formula, source, activation energy of diffusion [eV]
Si (for Pd), measured, 0.22
"Si (high-temperature branch, non-Arrhenius, for Ge, 1373 to 1573 K)", measured, 5.3
"Zr (P63/mmc, α, dilute, for H, 583 to 973 K)", measured, 0.39
"Ti (α, for C, 873 to 1073 K)", measured, 1.3
"Si0.95Ge0.05 (for Si, 1153 to 1523 K)", measured, 4.8
"VH0.2 (α, for H)", measured, 0.05
"NaAlSi3O8 (albite, diffusion normal to (001), 1% K-feldspar component, for Sr, 948 to 1298 K)", measured, 2.3
"AgCl (interstitialcy mechanism, for Ag, 573 to 653 K)", measured, 0.92
"Si (neutral-vacancy component only, for B)", measured, 3.5
"Si (Fd-3m, diamond, intrinsic, for Si, 1383 to 1573 K)", measured, 5.1
"PbSe (1e+18 carriers per cm³, for Cd)", measured, 2
"CoSi2 (film, volume diffusion, for B, 723 to 973 K)", measured, 2.1
"CaO (intrinsic, heated under argon, for Ca, 1738 to 2033 K)", measured, 2.8
"LiTaO3 (for Zn, along c)", measured, 2.2
InAs (for Te), measured, 1.3
"AgBr (Fm-3m, NaCl type, for Ag, 543 to 673 K)", measured, 1
"Sn (tetragonal, for Sn, in the basal plane, 423 to 496 K)", measured, 1.1
"H2O (ice, self-diffusion, for H)", measured, 0.63
"Mo (diffusion of Si into the metal; T is the average temperature, for Si, 1623 K)", measured, 3.4
"V (Im-3m, bcc, for O)", measured, 1.3
"InAs (F-43m, zincblende, for Cu)", measured, 0.52
"Al2O3 (R-3c, α (sapphire), Mg-doped, for O, 1473 to 1773 K)", measured, 6.3
"Ge (diamond, intrinsic, for Ge, 808 to 1177 K)", measured, 3.1
"Si (intrinsic diffusion, for As)", measured, 4.1